Experimental results

compound, source, standard entropy [J/(mol K)]
Zn3As2 (298 K), lab-measured, 168
Ca(H2PO4)2, lab-measured, 190
NaBrO3, lab-measured, 130.5
Sb2Te3 (298 K), lab-measured, 234
Fe2(SeO3)3 (298 K), lab-measured, 272.4
"CaAl2(Al2Si2O10)(OH)2 (margarite, 298.15 K)", lab-measured, 266.94
NiSeO3 (298 K), lab-measured, 103.3
"CuFe2S3 (cubanite, 298 K)", lab-measured, 205